[measured] CaSO4(H2O)2 (at 486 nm, gypsum, middle principal value, 285 K): refractive index = 1.5285
[measured] KBr (at 9724 nm, 295.15 K): refractive index = 1.527
[measured] NaCaAlF6(H2O) (at 589 nm, thomsenolite, single listed value): refractive index = 1.414
[measured] MnFe2O4 (at 589 nm, jacobsite, spinel): refractive index = 2.3
[measured] TiO2 (I41/amd, at 589 nm, anatase, single value): refractive index = 2.6
[measured] CsI (at 310 nm, undoped): refractive index = 1.95
[measured] ZnCO3 (at 589 nm, smithsonite, along c): refractive index = 1.618
[measured] BaMgF4 (at 530 nm, least principal value): refractive index = 1.45